Task: give the experimental result for Fe2O3 (R-3c, powder, hematite, relative to alpha-Fe at room temperature; natural hematite in red ochre, fraction without Morin transition, for Fe, 80 K).
Answer: isomer shift 0.47 mm/s

Q: What isomer shift has been measured for FeAsS (arsenopyrite, relative to stainless steel, for Fe)?
A: 0.34 mm/s.

Q: What isomer shift has been measured for FeNb0.4W0.6O4 (Fe2+ doublet, relative to Rh matrix, for Fe, 77 K)?
A: 1.08 mm/s.

Task: give the experimental result for SrFe6Cr6O19 (12k site, relative to Rh, paramagnetic, for Fe, 870 K).
Answer: isomer shift -0.12 mm/s

Task: give the experimental result for Mg0.914Fe0.076Al1.999O4 (Fd-3m, spinel, vs room-temperature alpha-iron; tetrahedral Fe2+, major doublet; natural, unannealed, for Fe, 80 K).
Answer: isomer shift 1.03 mm/s

Q: What isomer shift has been measured for Fe (film, α, relative to metallic iron; α-Fe-like component of multiphase film on silicon, for Fe, 298 K)?
A: 0.01 mm/s.

Task: give the experimental result for CuCrSnS4 (relative to BaSnO3 source, for Sn).
Answer: isomer shift 1.25 mm/s

Task: give the experimental result for Tm1.179Fe4B4 (relative to α-Fe, for Fe, 300 K).
Answer: isomer shift 0.024 mm/s